{"formula": "Na6Mg(B6O7(OH)6)4(H2O)10 (rivadavite)", "source": "measured", "unit cell": "a = 15.87 Å, b = 8.01 Å, c = 22.256 Å"}
{"formula": "(CrCl)LaNb2O7 (powder, tetragonal, 298 K)", "source": "measured", "unit cell": "a = 3.899 Å, c = 11.97 Å"}
{"formula": "Co3W10C4 (hexagonal)", "source": "measured", "unit cell": "a = 7.848 Å, c = 7.848 Å"}
{"formula": "NH4MgPO4(H2O)6 (struvite, synthetic)", "source": "measured", "unit cell": "a = 6.945 Å, b = 11.208 Å, c = 6.136 Å"}
{"formula": "Cu11In9 (CuAl type)", "source": "measured", "unit cell": "a = 12.814 Å, b = 4.354 Å, c = 7.353 Å"}
{"formula": "Zn5In2S8 (hexagonal)", "source": "measured", "unit cell": "c = 24.78 Å"}
{"formula": "Cd3Hg (body-centred tetragonal)", "source": "measured", "unit cell": "a = 16.53 Å, c = 12.09 Å"}
{"formula": "Bi (rhombohedral, hexagonal axes, 78 K)", "source": "measured", "unit cell": "a = 4.535 Å, c = 11.814 Å"}